Experimental results

According to lab measurements, Al2MgC2 (P-3m1) has a unit cell of a = 3.377 Å.
According to lab measurements, W2FeB2 (Mo2NiB2 type) has a unit cell of a = 7.124 Å, b = 4.61 Å, c = 3.148 Å.
In the laboratory, CeCo4B4 (P42/nmc, 298 K) shows a unit cell of c = 7.063 Å.
In the laboratory, NaFePO4 (marićite) shows a unit cell of a = 6.867 Å, b = 8.989 Å, c = 5.049 Å.
In the laboratory, NaAl11O17 (P63/mmc, β-alumina, composition Na2O·(8-11)Al2O3) shows a unit cell of a = 5.59 Å, c = 22.53 Å.
In the laboratory, TbCoB4 (298 K) shows a unit cell of a = 5.899 Å, b = 11.43 Å, c = 3.421 Å.
According to lab measurements, Pb(OH)Br (PbCl2 type (C23)) has a unit cell of a = 7.379 Å, b = 4.079 Å, c = 10.027 Å.
According to lab measurements, Ni5Cd21 (γ-brass type) has a unit cell of a = 9.781 Å.
In the laboratory, Na3AlF6 (cryolite) shows a unit cell of a = 5.4 Å, b = 5.6 Å, c = 7.776 Å.
In the laboratory, KVO3 (NH4VO3 type) shows a unit cell of a = 5.22 Å, b = 10.82 Å, c = 5.7 Å.
In the laboratory, Mg2(OH)3Br(H2O)4 (triclinic cell) shows a unit cell of a = 8.99 Å, b = 6.32 Å, c = 7.47 Å.
In the laboratory, Ag2S (argentite, cubic, phase stable 179-586 C) shows a unit cell of a = 4.89 Å.
In the laboratory, Ta2H (β, pseudo-cubic cell, gamma 90.5 deg) shows a unit cell of a = 3.359 Å, c = 3.398 Å.
In the laboratory, Ba0.7Sr0.3TiO3 (tetragonal, bulk, 298 K) shows a unit cell of a = 3.97 Å, c = 3.982 Å.
According to lab measurements, WSe2 (trigonal prismatic coordination) has a unit cell of a = 3.286 Å.
In the laboratory, Y3Fe27.2Cr1.8H3.8 (powder) shows a unit cell of a = 10.625 Å, b = 8.528 Å, c = 9.686 Å.
In the laboratory, Ag2Te (hessite) shows a unit cell of a = 8.13 Å, b = 4.48 Å, c = 8.09 Å.
In the laboratory, Fe2SiO4 (fayalite, olivine type, Pbnm setting) shows a unit cell of a = 4.822 Å, b = 10.488 Å, c = 6.094 Å.
According to lab measurements, CuAl2 (I4/mcm, θ) has a unit cell of a = 6.067 Å, c = 4.877 Å.
In the laboratory, MgGa2 (oP24) shows a unit cell of a = 6.802 Å, b = 16.35 Å, c = 4.111 Å.
According to lab measurements, PbBi2S4 (galenobismutite, orthorhombic) has a unit cell of a = 11.79 Å.
According to lab measurements, PrBa2Cu3O7 has a unit cell of c = 11.66 Å.
In the laboratory, La1.5Mg1.5Ni9 (R-3m, PuNi3 type) shows a unit cell of a = 4.984 Å, c = 24.006 Å.
In the laboratory, BaMnF6 (powder, hexagonal) shows a unit cell of a = 7.35 Å, c = 7.09 Å.
In the laboratory, ZrV2O7 (Pa-3, ceramic, cubic, 773 K) shows a unit cell of a = 8.795 Å.
According to lab measurements, CeN (Fm-3m, NaCl type, structure type probable) has a unit cell of a = 5.01 Å.
In the laboratory, Ni3Sn4 (Ni3Sn4 type, in Ni-P-Sn sample annealed at 200 °C) shows a unit cell of a = 12.201 Å.
According to lab measurements, SrMn8O16 (strontiomelane, P21/n setting) has a unit cell of a = 10 Å, b = 5.758 Å, c = 9.88 Å.
According to lab measurements, Ti0.7V0.3C0.4H0.84 (fcc) has a unit cell of a = 4.292 Å.
In the laboratory, SiO2 (quartz, natural crystal, 298 K) shows a unit cell of a = 4.913 Å, c = 5.405 Å.
In the laboratory, Pd3Sn2 (P63/mmc, partially filled NiAs type (B8), alloy with 40 at.% Sn) shows a unit cell of c = 5.666 Å.
In the laboratory, GdSi2 shows a unit cell of a = 4.09 Å.